For CeAu2Si2, the band gap is zero. PdAuScAl is a metal ($E_g$ = 0 eV). AuPb3 is a metal, with no band gap. AuGa is metallic, so its band gap is 0 eV.